Experimental results

In the laboratory, Fe2O3 (hematite, natural mineral in eulysite, for Fe, 298 K) shows a hyperfine field of 51.2 T.

In the laboratory, Pr2Fe17 (R-3m, Th2Zn17 type, 6c site, for Fe, 225 K) shows a hyperfine field of 25.9 T.